Task: give the experimental result for Fe0.78Al0.22 (bcc, about 12 wt% Al, slowly cooled from 1000 C).
Answer: density 6.7 g/cm³

Q: What density has been measured for Ag2CdSnSe4 (orthorhombic, calculated from X-ray cell)?
A: 5.8 g/cm³.